[lab-measured] Mn2Se2Cl: density = 4.39 g/cm³
[lab-measured] Pd0.772Cu0.228: density = 11.2 g/cm³
[lab-measured] NaClO4 (orthorhombic): density = 2.5 g/cm³
[lab-measured] S (Fddd, α, specific gravity of mineral): density = 2.1 g/cm³
[lab-measured] Ca2.3Na1.1K0.1Al6.0Si18.1O48(H2O)15.2 (epistilbite, natural mineral, Berufjord, 0.1% BaO): density = 2.23 g/cm³
[lab-measured] MgO (cubic, 298 K): density = 3.579 g/cm³
[lab-measured] TiO2 (tetragonal): density = 4.17 g/cm³
[lab-measured] NaAlSi2O6 (C2/c, jadeite, C-centered clinopyroxene, from unit cell): density = 3.341 g/cm³
[lab-measured] ZnS (Ag-doped): density = 4.1 g/cm³
[lab-measured] Sr (Fm-3m, α, fcc, 293 K): density = 2.6 g/cm³
[lab-measured] CaCO3 (R-3c, calcite, 160 K): density = 2.717 g/cm³
[lab-measured] MnO (Fm-3m, manganosite, 298 K): density = 5.346 g/cm³
[lab-measured] Eu3O4: density = 8.11 g/cm³
[lab-measured] Mn2SiO4 (orthorhombic): density = 4.05 g/cm³
[lab-measured] UO2 (Fm-3m, fluorite): density = 10.977 g/cm³
[lab-measured] NaAlP2O7 (monoclinic): density = 3.103 g/cm³
[lab-measured] Er (P63/mmc, hcp, 293 K): density = 9.05 g/cm³
[lab-measured] Na3Sb (P63/mmc, Na3As type): density = 2.69 g/cm³
[lab-measured] Nd (P63/mmc, hcp (A3)): density = 6.984 g/cm³
[lab-measured] CaPdF4 (I4/mcm, KBrF4 type): density = 4.58 g/cm³
[lab-measured] USi2: density = 9 g/cm³
[lab-measured] Rb2Zn(SO4)2(H2O)6 (293 K): density = 2.5905 g/cm³
[lab-measured] CuH: density = 6.39 g/cm³
[lab-measured] NiS2 (Pa-3, 300 K): density = 4.435 g/cm³
[lab-measured] Cu2Ga4Te7 (F-43m, sphalerite, experimental, not X-ray): density = 5.84 g/cm³
[lab-measured] Ni0.8299Mn0.1701 (polycrystal, 293 K): density = 8.55 g/cm³
[lab-measured] Al12V8O37(H2O)30 (satpaevite, specific gravity): density = 2.4 g/cm³
[lab-measured] Ca3(SO4)Ge(OH)6(CO3)(H2O)12 (carraraite, calculated from cell): density = 1.979 g/cm³
[lab-measured] SiO2 (amorphous, film, thermally grown oxide on silicon): density = 2.2 g/cm³
[lab-measured] WC (reinforcement filament or whisker, from specific gravity): density = 15.7 g/cm³
[lab-measured] Bi2Mo2O9 (I-4m2, β, tetragonal): density = 6.39 g/cm³
[lab-measured] HAl(UO2)(PO4)(OH)3(H2O)4 (ranunculite, measured specific gravity): density = 3.4 g/cm³